Measured properties

By experiment, one obtains for LiSm3SiS7 (hexagonal) a unit cell of a = 10.01 Å, c = 5.67 Å.

By experiment, one obtains for K3C70 (fcc) a unit cell of a = 14.86 Å.

Measurements on NiGa4 (I-43m, D8_2) yield a unit cell of a = 8.42 Å.

Measurements on Cs3MnF7 (P4/mbm, K3SiF7 type) yield a unit cell of a = 8.37 Å, c = 6.23 Å.

By experiment, one obtains for Sn2SI2 (β, orthorhombic) a unit cell of c = 4.4 Å.

Measurements on U (Im-3m, γ, A2, high-temperature phase) yield a unit cell of a = 3.52 Å.

By experiment, one obtains for RbCd4Ga5S12 (hexagonal) a unit cell of a = 13.83 Å, c = 9.35 Å.

Measurements on GaSr2Ca2Cu3O9 (polycrystal, tetragonal, ambient-pressure synthesis) yield a unit cell of a = 3.89 Å.

By experiment, one obtains for Fe3O4 (monoclinic (mP56), below Verwey transition at 122 K) a unit cell of a = 5.94 Å, b = 5.92 Å, c = 16.77 Å.

By experiment, one obtains for Y2O2Bi (I4/mmm, polycrystal, ThCr2Si2 type, nominal O content x = 1.5, excess interstitial O) a unit cell of a = 3.87 Å, c = 13.26 Å.

By experiment, one obtains for BaSm2S4 (I-43d, Th3P4 type, high-temperature phase, listed at 800 C) a unit cell of a = 8.72 Å.

Measurements on DyFe11TiN (I4/mmm, ThMn12 type) yield a unit cell of a = 8.58 Å, c = 4.81 Å.

By experiment, one obtains for In (I4/mmm, A6, 293 K) a unit cell of a = 4.58 Å, c = 4.94 Å.

Measurements on La1.5Mg0.5Ni7 (polycrystal, 2H, coexists with 3R polytype) yield a unit cell of a = 5.04 Å, c = 24.35 Å.

By experiment, one obtains for MgAl0.5Mn1.5O4 (spinel) a unit cell of a = 8.28 Å.

By experiment, one obtains for Li2ZrTeO6 (R3) a unit cell of a = 5.17 Å, c = 13.85 Å.

Measurements on FeB (FeB type (B27)) yield a unit cell of a = 4.05 Å, b = 5.5 Å, c = 2.95 Å.

Measurements on Dy5Cl11 yield a unit cell of a = 7.11 Å, b = 34.68 Å, c = 6.63 Å.

By experiment, one obtains for CdHg (A6) a unit cell of a = 3.93 Å, c = 2.87 Å.

Measurements on CaAl2Si2O8 (anorthite) yield a unit cell of c = 14.17 Å.

Measurements on EuAl1.2ErSi2.8O1.2N5.8 (hexagonal) yield a unit cell of a = 6.04 Å, c = 9.91 Å.

By experiment, one obtains for Rb0.9V10.2O17.1 (hollandite type, monoclinic I2/m, c unique) a unit cell of a = 10.89 Å, b = 9.38 Å, c = 2.91 Å.

By experiment, one obtains for BaCeO3 (E2_1 (perovskite type)) a unit cell of a = 4.39 Å.

By experiment, one obtains for ThAl2 (P6/mmm, AlB2 type) a unit cell of a = 4.39 Å, c = 4.16 Å.